Experimental results

In the laboratory, CaMgSi2O6 (diopside) shows a volume thermal expansion coefficient of 32 10⁻⁶/K.

In the laboratory, LiCl (298 K) shows a volume thermal expansion coefficient of 122 10⁻⁶/K.

In the laboratory, NaCl (70 K) shows a volume thermal expansion coefficient of 52.2 10⁻⁶/K.

In the laboratory, NaBr (298 K) shows a volume thermal expansion coefficient of 119 10⁻⁶/K.